Experiment gives Pd4S (tetragonal) a unit cell of a = 5.115 Å, c = 5.59 Å.
Experiment gives Ca a unit cell of a = 5.59 Å.
Experiments find that VO (Fm-3m, NaCl type, 298 K) has a unit cell of a = 4.073 Å.
Experiments find that EuTe (Fm-3m, rock salt) has a unit cell of a = 6.585 Å.
Experiment gives Mg2P2O7 (monoclinic) a unit cell of a = 13.28 Å, b = 8.36 Å, c = 9.06 Å.
Experiment gives Dy2WO6 a unit cell of a = 16.56 Å, b = 11.06 Å, c = 5.366 Å.
Experiments find that ZrS2 (P-3m1, CdI2 type) has a unit cell of a = 3.661 Å, c = 5.825 Å.
Experiment gives EuSO4 (orthorhombic) a unit cell of a = 8.32 Å, b = 5.34 Å, c = 6.82 Å.